compound	superconducting temperature (experimental) [K]
PRuZr (C37)	3.5
UBe12.88Ga0.12 (as cast)	0.6
TiN (Fm-3m, NaCl structure, approximate)	5.5
Be0.957Re0.043 (cubic, like Be22Re)	9.6
HoBa2Cu3O7 (film, nominally fully oxygenated (O7-δ), 500 nm film on LaAlO3, transition width 0.5 K)	92
YBa2Cu3O6.8	80
Zr65Cu35 (amorphous)	1.7
Ca0.10WO3 (hexagonal tungsten bronze, onset)	3.4
In2Bi (hexagonal)	5.6
HfZr2	1
Li0.16ZrNCl (β)	14
Bi2Sr2Ca2Cu3O10 (film, Bi-2223, zero resistance, Pb-doped film on MgO, annealed 2 h at 860 C, some other phases present)	104
YBa2Cu3O7 (orthorhombic, oxygen-annealed, oxygen deficiency close to zero)	90
B4ErIr4 (B4CeCo4 type (tP18))	2.1
Re (hexagonal, zero magnetic field)	1.7
Bi2Sr2CaCu2O8 (Bi2212, body-centred tetragonal, maximum Tc of the compound)	85
Lu0.6Ca0.4Ba1.6Sr0.4Cu3O6.7 (powder, RE-123 structure, onset of diamagnetic shielding, approximate value, oxygen content approximate, overdoped)	70
V3Re7	9
UPt3 (hexagonal, upper of two transitions, zero field)	0.49
RuBe2	1.4
PdH (H-implanted Pd, maximum, ion/Pd ratio 1.0)	8.8
LuBa2Cu3O7 (film, epitaxial (001) MOCVD film on LaAlO3, oxygen annealed)	88
Bi2Sr2CuO6 (Bi-2201, approximate maximum, no Bi on Sr site)	15
V3Ge	6
Cd (transition midpoint, zero field, EPT-76 scale)	0.52
Hg0.6Ti0.4Ba2Ca2Cu3O8.4 (1223, after annealing, midpoint, nominal composition before annealing)	132
UNi2Al3 (hexagonal, approximate, coexists with antiferromagnetic order)	1
RbOs2O6 (β-pyrochlore)	6.3
PrOs4Sb12 (filled skutterudite)	1.8
PbMo6S8	15
Y2O2Bi (polycrystal, nominal O content 1.7 per formula, excess O incorporated)	2.1
Zr (P63/mmc, α, hcp)	0.53